compound & method & formation enthalpy [kJ/mol] \\
\hline
K2SnBr6 (298 K) & experiment & -1218 \\
Cd3As2 (298 K) & experiment & -66.14 \\
DyBr3 & experiment & -831 \\
AgCl & experiment & -127.15 \\
Nd2(SO4)3 (298 K) & experiment & -3968 \\
Mg2Sn (Fm-3m, antifluorite, 300 K) & experiment & -76.57 \\
S (monoclinic, relative to rhombic sulphur, 298 K) & experiment & 0.3 \\
Li2MoO4 (hexagonal) & experiment & -1521 \\
(CdSO4)3(H2O)8 (298 K) & experiment & -5190 \\
TiC (Fm-3m, NaCl type, 298 K) & experiment & -184.5 \\
Bi2U (298 K) & experiment & -102 \\
Cd(N3)2 & experiment & 445 \\
KNO3 (298 K) & experiment & -495 \\
NaClO3 (298 K) & experiment & -366.77 \\
Ca2SiO4 (P21/c, larnite, 298 K) & experiment & -2307 \\
MgWO4 (P2/c, monoclinic, 298.15 K) & experiment & -1515.9 \\
ZnFe2O4 (cubic, 298 K) & experiment & -1179.1 \\
MnCl2 (trigonal, 298 K) & experiment & -481 \\
La2(SeO4)3(H2O)5 (298.15 K) & experiment & -4555 \\
PtS (cooperite, 298.15 K) & experiment & -82.4 \\
ThOCl2 (298 K) & experiment & -1232.2 \\
CuBr2 (298 K) & experiment & -139 \\
MgO (298.15 K) & experiment & -606.7 \\
LiCl (298 K) & experiment & -400 \\